Laboratory data

composition & method & monoclinic angle β [°] \\
\hline
CsBa2GeS4Cl (monoclinic) & experiment & 90.738 \\
K4Na4Al8Si8O32(H2O)10 (powder, amicite) & experiment & 88.269 \\
(NO)Tb2(NO3)7(H2O)4 & experiment & 92.82 \\
Pb7Cu2(OH)2(SO4)4(SiO4)2 (wherryite) & experiment & 91.2 \\
YTaO4 (powder, M') & experiment & 96.391 \\
Ca2(Mg4.6Al1.4)(Si2.5Al5.5)O20(OH)4 (clintonite) & experiment & 100 \\
MnSO4(H2O)4 (monoclinic) & experiment & 90.9 \\
HKMg2B12O21(H2O)9 (kaliborite) & experiment & 100 \\
Co(IO3)2(H2O)4 & experiment & 99.78 \\
Cs0.601Mg2.398Li0.602Si4O10F2 (hectorite, Cs-saturated) & experiment & 99.21 \\
Tl4UO2(CO3)3 & experiment & 94.95 \\
S (β) & experiment & 96.73 \\
MgAl2(SO4)4(H2O)22 (pickeringite, approximate) & experiment & 95 \\
Hg2SnS2Br2 (monoclinic) & experiment & 103.06 \\
PbTiS3 (monoclinic) & experiment & 98.4 \\
KMg3AlSi3O10F2 (fluor-phlogopite, 1M mica) & experiment & 99.92 \\
NaCa2Mg4FeAl2Si6O22(OH)2 (magnesio-hastingsite, 298 K) & experiment & 105.1 \\
Na2CaMnFe(PO4)3 (alluaudite type) & experiment & 114.76 \\
CaMnMg2Fe2(PO4)4(OH)2(H2O)8 (jahnsite) & experiment & 110.2 \\
Ca4B4(BO4)(SiO4)3(OH)3(H2O) (bakerite) & experiment & 90.2 \\
Cs4Ge2S8 (monoclinic) & experiment & 122.43 \\
RbPO3 (room-temperature form) & experiment & 96.32 \\
Fe5C2 (χ (Hägg carbide), monoclinic) & experiment & 97.74 \\
Fe(UO2)2(PO4)2(H2O)8 (bassetite) & experiment & 90.53 \\